| compound | hole mobility [m²/(V s)], measured |
|---|---|
| Si (300 K) | 0.0425 |
| GaAs (F-43m, zincblende, highest reported value, Hall, 300 K) | 0.04 |